Reported measurements

- Ta: shear modulus (measured) 66.4 GPa
- Si (single-crystal shear modulus equal to (C11-C12)/2, not polycrystal average, 300 K): shear modulus (measured) 50.85 GPa
- TiBe12 (I4/mmm, D2b): shear modulus (measured) 128 GPa
- V (293 K): shear modulus (measured) 46.9 GPa
- HfC (ceramic, self-bonded sintered compact, 298 K): shear modulus (measured) 179 GPa
- UO2 (Fm-3m, fluorite): shear modulus (measured) 74.2 GPa
- W (298 K): shear modulus (measured) 157.3 GPa
- Ho2O3 (Ia-3, polycrystal, Mn2O3 type, 298 K): shear modulus (measured) 65.64 GPa
- Al (minimum over directions, along [111]): shear modulus (measured) 24.52 GPa
- Hf (polycrystal, 293 K): shear modulus (measured) 55.8 GPa
- Ru: shear modulus (measured) 168.6 GPa
- Pb5Ge3O11 (trigonal, Hill average of single-crystal constants, adiabatic, 298 K): shear modulus (measured) 23.91 GPa
- BaO: shear modulus (measured) 36.7 GPa
- AlN (ceramic, 298 K): shear modulus (measured) 137 GPa
- Na3KAl4Si4O16 (nepheline, isotropic average, 298 K): shear modulus (measured) 30.7 GPa
- Dy (averaged experimental value referred to 0 K, 0 K): shear modulus (measured) 27.16 GPa
- MgO (Fm-3m, periclase, Voigt-Reuss-Hill average, 298 K): shear modulus (measured) 129.4 GPa
- SiO2 (amorphous, vitreous silica): shear modulus (measured) 30 GPa
- ZnO: shear modulus (measured) 45 GPa
- Pb (quasi-isotropic, 298 K): shear modulus (measured) 8.19 GPa
- KBr: shear modulus (measured) 7.2 GPa
- Ni (fully dense, 298 K): shear modulus (measured) 77 GPa
- SiC (ceramic, sintered plate, average of nine points): shear modulus (measured) 170 GPa
- Sn (cast): shear modulus (measured) 18 GPa